When SiC (4H, acceptor, for B) is measured, the defect level above the valence band is 330 meV.
When GaAs (acceptor, neutral, Ga site, low temperature, for Be) is measured, the defect level above the valence band is 28 meV.